Values from experiment

Experiments find that V (Im-3m, bcc, for V) has an activation energy of diffusion of 309.2 kJ/mol.